composition	formation enthalpy (measured) [kJ/mol]
NaClO4	-382.9